Reported measurements

NaK3(CrO4)2 (at 589 nm, greatest principal value) by measurement -> refractive index 1.736
SrCl2(H2O)6 (P321, at 589 nm, trigonal, in the basal plane) by measurement -> refractive index 1.5356
Ca0.65Na0.35Al1.65Si2.35O8 (at 589 nm, labradorite, triclinic, greatest principal value) by measurement -> refractive index 1.57
Yb2Si2O7 (C2/m, at 589 nm, keiviite-(Yb), thortveitite type, natural mineral, some Y substitution, middle principal value) by measurement -> refractive index 1.758